Zn0.53Mg0.47Se (P63mc, wurtzite) by measurement -> pressure derivative of the bulk modulus 4.9
MnTe2 (pyrite) by measurement -> pressure derivative of the bulk modulus 12
ZnO (P63mc, polycrystal, zincite, adiabatic modulus, 99% dense, 298 K) by measurement -> pressure derivative of the bulk modulus 4.8
CaO (Fm-3m, lime) by measurement -> pressure derivative of the bulk modulus 5.3